Measured properties

Measurements on NaNO2 (1s, for N) yield a core-level binding energy of 404.1 eV.
By experiment, one obtains for In (4d5/2, for In) a core-level binding energy of 17 eV.
By experiment, one obtains for RbI (3p3/2, for I) a core-level binding energy of 873.5 eV.
By experiment, one obtains for TeO3 (4d, for Te) a core-level binding energy of 44.6 eV.
Measurements on Tl (4p3/2, for Tl) yield a core-level binding energy of 609.2 eV.
Measurements on MnMoO4 (powder, 2p1/2, fresh catalyst, for Mn) yield a core-level binding energy of 653.25 eV.
Measurements on Pd (4s, for Pd) yield a core-level binding energy of 86 eV.
Measurements on Ag (3d5/2, for Ag) yield a core-level binding energy of 368.5 eV.
By experiment, one obtains for Na2Al2O4 (1s, for O) a core-level binding energy of 530.2 eV.
By experiment, one obtains for Ti3AlC2 (1s, for C) a core-level binding energy of 281.5 eV.
By experiment, one obtains for Ta (film, 4f7/2, for Ta) a core-level binding energy of 22.2 eV.
By experiment, one obtains for NaNO3 (N 1s, referenced to Pt 4f7/2 = 71.1 eV, for N) a core-level binding energy of 407.3 eV.
Measurements on Na2TeO4 (3d5/2, for Te) yield a core-level binding energy of 577 eV.
By experiment, one obtains for Ir (4p1/2, for Ir) a core-level binding energy of 577.6 eV.
Measurements on Ra (4s, for Ra) yield a core-level binding energy of 1208 eV.
Measurements on W (4p3/2, for W) yield a core-level binding energy of 423.6 eV.
By experiment, one obtains for La2O3 (1s, for O) a core-level binding energy of 528.6 eV.
Measurements on HgS (S 2p, C 1s = 285 eV reference, for S) yield a core-level binding energy of 162.2 eV.
Measurements on ZnO (film, wurtzite, O 1s, lattice oxygen component, Ga-doped (GZO) on glass, for O) yield a core-level binding energy of 530.21 eV.
Measurements on Sn (3d3/2, for Sn) yield a core-level binding energy of 494 eV.
By experiment, one obtains for ZrO2 (film, 3d5/2, surface oxide on Zr-C coating with 79 at.% C, for Zr, 298 K) a core-level binding energy of 182.6 eV.
By experiment, one obtains for Bi12O15Cl6 (powder, 4f5/2, C 1s at 284.6 eV, nanosheets about 20 nm thick, for Bi) a core-level binding energy of 165.2 eV.
By experiment, one obtains for W (4s, for W) a core-level binding energy of 594.1 eV.
Measurements on MoS2 (film, Mo 3d3/2, Mo(IV) component, for Mo) yield a core-level binding energy of 232.2 eV.